- K2CO3(H2O)1.5 (monoclinic): monoclinic angle β (experimental) 95.92 °
- CaB6O10: monoclinic angle β (experimental) 116.65 °
- MgTh(NO3)6(H2O)8: monoclinic angle β (experimental) 97 °
- Al(OH)3 (bayerite): monoclinic angle β (experimental) 90.45 °
- Gd2O3 (B-type): monoclinic angle β (experimental) 100.03 °
- Li2Al2Si4O12(H2O)2 (bikitaite): monoclinic angle β (experimental) 114.4 °
- Na2CaMg5Si8O22F2 (fluor-richterite, 298 K): monoclinic angle β (experimental) 104.33 °
- K2MoO2F4(H2O): monoclinic angle β (experimental) 96.2 °
- Pr(OH)SO4: monoclinic angle β (experimental) 111.08 °
- Ca3Si2O7 (rankinite): monoclinic angle β (experimental) 120.1 °
- Mg3Al4Si3BeO16 (surinamite-1M): monoclinic angle β (experimental) 109.3 °
- Cr3S4 (monoclinic, ordered): monoclinic angle β (experimental) 91.5 °
- BPS4 (β, monoclinic): monoclinic angle β (experimental) 75 °
- Rh4Si5 (Rh4Si5 type): monoclinic angle β (experimental) 100.18 °
- Ti3O5 (delta): monoclinic angle β (experimental) 109.33 °
- PbMnO2(OH) (quenselite): monoclinic angle β (experimental) 93.3 °
- Cu3(MoO4)2(OH)2 (lindgrenite): monoclinic angle β (experimental) 98.4 °
- Pb9Sb8S21 (semseyite, monoclinic): monoclinic angle β (experimental) 105.87 °
- Na2B4O7(H2O)10 (borax, 298 K): monoclinic angle β (experimental) 106.68 °
- KGaGeSe4 (monoclinic): monoclinic angle β (experimental) 97.026 °
- Na2CO3 (β, 703 K): monoclinic angle β (experimental) 96.06 °
- ReOF4 (monoclinic): monoclinic angle β (experimental) 114 °
- Rb0.3MoO3 (blue bronze): monoclinic angle β (experimental) 118.84 °
- NbOCl2 (monoclinic): monoclinic angle β (experimental) 105 °
- Pr(OH)MoO4 (monoclinic): monoclinic angle β (experimental) 113 °
- NaSr2CrF8: monoclinic angle β (experimental) 112.03 °
- Cd3(AsO4)2 (graftonite structure): monoclinic angle β (experimental) 98.45 °
- Ca2P6O17: monoclinic angle β (experimental) 111.12 °
- Cu2Ba3Sn3Se10 (monoclinic): monoclinic angle β (experimental) 94.723 °
- Ag5Pb14Sb21S48 (fizélyite, monoclinic, alternative axis setting): monoclinic angle β (experimental) 90.03 °
- RbMnF4(H2O) (powder, 100 K): monoclinic angle β (experimental) 104.54 °
- ScPO4(H2O)2 (kolbeckite, P21/n setting): monoclinic angle β (experimental) 90.7 °